Experiment gives NpPd2Al3 a Néel temperature of 38 K.
Experiment gives Ce2O3 (hexagonal) a Néel temperature of 8.5 K.
Experiment gives KMnF3 (perovskite, zero field, on cooling) a Néel temperature of 88.3 K.
Experiments find that UIr2Ge2 (LT, primitive orthorhombic) has a Néel temperature of 33 K.
Experiments find that YBa2Cu3O6 (tetragonal) has a Néel temperature of 410 K.
Experiments find that InFe2O4 (polycrystal) has a Néel temperature of 200 K.
Experiment gives Fe0.714Mn0.286 (fcc) a Néel temperature of 420 K.
Experiments find that Cr0.8V0.2B2 has a Néel temperature of 16 K.
Experiments find that Ba3CoSb2O9 (P63/mmc) has a Néel temperature of 3.8 K.
Experiments find that Cr (AF1 phase) has a Néel temperature of 311 K.
Experiments find that Mn0.65Zn0.35F2 (approximate, in applied field of 5 T) has a Néel temperature of 40 K.
Experiments find that Rb2MnF4 has a Néel temperature of 38.4 K.
Experiments find that GdCoO3 has a Néel temperature of 2.9 K.
Experiment gives TbCu2Si2 a Néel temperature of 12 K.
Experiments find that DyAlO3 (orthorhombic perovskite) has a Néel temperature of 3.48 K.
Experiment gives Fe0.20Mn0.40Al0.40 (polycrystal, disordered bcc, specific heat singularity; quenched from 1000 C) a Néel temperature of 209 K.